Measured properties

Experiments find that NbSi2 (calorimetric) has a Debye temperature of 579 K.

Experiments find that Ga (fitted from about one third of Debye temperature up to it, resistivity) has a Debye temperature of 215 K.

Experiment gives Tl (from measurements near half the Debye temperature) a Debye temperature of 90 K.

Experiment gives Sn (I41/amd, white) a Debye temperature of 189 K.

Experiments find that Zr (from low-temperature T^3 heat capacity, calorimetric) has a Debye temperature of 291 K.

Experiments find that Pt (0 K) has a Debye temperature of 234 K.

Experiments find that MgO (from low-temperature specific heat, calorimetric) has a Debye temperature of 946 K.

Experiment gives Al68Cu17Ru15 (icosahedral quasicrystal, Mackay-type, calorimetric) a Debye temperature of 527 K.

Experiments find that B (low-temperature limit, calorimetric) has a Debye temperature of 1480 K.

Experiment gives Ce0.1Co4Sb12 (filled skutterudite, nominal filling, 4.7% void occupancy found, diffraction) a Debye temperature of 267 K.

Experiment gives Se (hexagonal, 300 K) a Debye temperature of 145 K.

Experiments find that Cu (from specific heat between 1/2 and 3/4 of the Debye temperature, calorimetric) has a Debye temperature of 310 K.

Experiment gives Tl (high-temperature value, from half the Debye temperature up to it, calorimetric) a Debye temperature of 100 K.

Experiments find that ZnS (high-temperature limit) has a Debye temperature of 325 K.

Experiments find that V3Ga (calorimetric) has a Debye temperature of 302 K.

Experiments find that Nb (298 K) has a Debye temperature of 260 K.